Experiment gives GdCoAl (P63/mmc, C14, for Gd) an effective paramagnetic moment of 7.71 μB.